Values from experiment

Th2N2Te (I4/mmm, (Na0.25Bi0.75)2O2Cl type) by measurement -> density 9.4 g/cm³
CoSO4(H2O)7 (monoclinic, 298 K) by measurement -> density 1.9 g/cm³